Values from experiment

[experimental] TmMnO3 (hexagonal): Néel temperature = 84 K
[experimental] TbCo2Si2 (I4/mmm, ThCr2Si2 type): Néel temperature = 46 K
[experimental] TmCu6Al6 (I4/mmm, ThMn12 type): Néel temperature = 3.9 K
[experimental] Mn3Ag0.5Co0.5N (Pm-3m, polycrystal, antiperovskite): Néel temperature = 312 K
[experimental] CuSO4(NH3)4(H2O): Néel temperature = 0.37 K
[experimental] Ba2CoGe2O7 (P-421m, melilite): Néel temperature = 6.7 K
[experimental] UIr2Si2 (P4/nmm, CaBe2Ge2 type): Néel temperature = 4.9 K
[experimental] NiCl2(H2O)6 (weighted mean of several measurement methods): Néel temperature = 5.3 K
[experimental] Mn3Zn0.5Ge0.5N (antiperovskite): Néel temperature = 530 K
[experimental] FeTiO3 (ilmenite): Néel temperature = 50 K
[experimental] Ce0.6Y0.4Pd2Si2: Néel temperature = 3 K
[experimental] Sc2FeRu4RhB2 (approximate): Néel temperature = 10 K
[experimental] SmCoAsO (P4/nmm, polycrystal, approximate; ferromagnetic-antiferromagnetic transition, at 1 kOe): Néel temperature = 40 K
[experimental] Fe3(PO4)2(H2O)4: Néel temperature = 15 K
[experimental] EuNiO3 (perovskite): Néel temperature = 220 K
[experimental] Y2Ru2O7 (Fd-3m, pyrochlore, glassy character): Néel temperature = 76 K